| compound | density [g/cm³], measured |
|---|---|
| Mg (printed as specific gravity) | 1.74 |